Experimental results

CrP | measured | microindentation hardness 632 kgf/mm²
NiSi2 (Fm-3m, fluorite type, 50 g load) | measured | microindentation hardness 1020 kgf/mm²
C (amorphous, film, a-C, sputtered at 20 W) | measured | microindentation hardness 2160 kgf/mm²
ZrB2 (P6/mmm, C32) | measured | microindentation hardness 2250 kgf/mm²
YbB12 (Fm-3m, UB12 type, 100 g load, 10 s loading time, approximate value, 293 K) | measured | microindentation hardness 1900 kgf/mm²
FeIn2S4 (Fd-3m, indite) | measured | microindentation hardness 309 kgf/mm²
NbC (cubic) | measured | microindentation hardness 1960 kgf/mm²
C (amorphous, film, a-C, sputtered at 300 W) | measured | microindentation hardness 1350 kgf/mm²
ZrN (fcc, 50 g load) | measured | microindentation hardness 1520 kgf/mm²
AgInSe2 (I-42d, chalcopyrite) | measured | microindentation hardness 187 kgf/mm²
RhB1.1 (load 50 g, approximate composition) | measured | microindentation hardness 1210 kgf/mm²
ThS (powder, 5 g load, powder particles) | measured | microindentation hardness 143 kgf/mm²